Laboratory data

SiO2 (quartz, red light) by measurement -> refractive index 1.542
K2Pb(Si2O5)2 (at 589 nm, middle principal value) by measurement -> refractive index 1.612
Al2O3 (R-3c, at 589 nm, corundum, mean index) by measurement -> refractive index 1.76
CuI (F-43m, at 656 nm, marshite, zincblende) by measurement -> refractive index 2.313